In the laboratory, Al2O3 (R-3c, (1-102) face, α, liquid metal, high vacuum, with Cu, 1373 K) shows a work of adhesion of 0.592 J/m².